InS has a 1.9 eV energy gap. Zn3In2S6 is a semiconductor. Its energy gap is 2.81 eV.